Experimental results

According to lab measurements, AuCuZn2 (Fm-3m, β″, Heusler (Cu2MnAl type)) has a unit cell of a = 6.11 Å.
In the laboratory, SrCO3 (strontianite) shows a unit cell of a = 6.029 Å, b = 8.41 Å, c = 5.107 Å.
According to lab measurements, Mo4O11 (η (monoclinic)) has a unit cell of b = 5.439 Å, c = 6.701 Å.
In the laboratory, Ni0.674Zn0.326 (Fm-3m, fcc (A1) solid solution) shows a unit cell of a = 3.603 Å.
According to lab measurements, Pb14.6Sb14.4O0.2S36 (chovanite, monoclinic) has a unit cell of c = 34.235 Å.
In the laboratory, CrSO4(H2O)3 shows a unit cell of a = 5.706 Å, b = 13.211 Å, c = 7.485 Å.
In the laboratory, CuSmPbS3 shows a unit cell of a = 3.9 Å, b = 13.28 Å, c = 10.3 Å.
In the laboratory, Mn3AlCrGe3O12 (Ia-3d, garnet) shows a unit cell of a = 11.973 Å.
In the laboratory, CsB2H5O6 (P21/c setting, 298 K) shows a unit cell of a = 8.424 Å, b = 11.378 Å, c = 13.16 Å.
In the laboratory, PtCu3 (fcc) shows a unit cell of a = 3.717 Å.
According to lab measurements, CeBrH2 (R-3m) has a unit cell of a = 4 Å, c = 31.513 Å.
According to lab measurements, Cu2Te (P6/mmm, hexagonal) has a unit cell of a = 4.23 Å, c = 7.27 Å.
According to lab measurements, AgCd2GaS4 (orthorhombic) has a unit cell of b = 6.899 Å.
In the laboratory, Gd2Mo3O12 (powder, monoclinic) shows a unit cell of a = 7.543 Å, b = 11.439 Å, c = 11.472 Å.
According to lab measurements, Fe11Ni36Mo53 (P phase, orthorhombic) has a unit cell of a = 9.091 Å, b = 17.002 Å, c = 4.795 Å.
According to lab measurements, K0.6ReO3 (K content approximate) has a unit cell of a = 3.895 Å.
In the laboratory, Fe14BCe2H4.4 (tetragonal) shows a unit cell of a = 8.93 Å, c = 12.326 Å.
According to lab measurements, Mg3Al5N7 (hexagonal) has a unit cell of a = 3.231 Å, c = 36.22 Å.
According to lab measurements, Th3P4 (I-43d, Th3P4 type) has a unit cell of a = 8.618 Å.
In the laboratory, KAlSb4 (orthorhombic) shows a unit cell of a = 10.366 Å, b = 4.22 Å, c = 17.865 Å.
According to lab measurements, Mg6MnO8 (Fm-3m, cubic) has a unit cell of a = 8.38 Å.
In the laboratory, CaC2 (CaC2-II, triclinic) shows a unit cell of a = 8.42 Å, b = 11.84 Å, c = 3.94 Å.
According to lab measurements, Os (P63/mmc, hcp) has a unit cell of a = 2.716 Å, c = 4.331 Å.
According to lab measurements, Ti4O7 (γ, triclinic cell, 298 K) has a unit cell of a = 5.6 Å.